[experimental] NaFePO4F (orthorhombic): unit cell = b = 14.13 Å